Experimental results

According to lab measurements, CoCl2 has a melting point of 737 °C.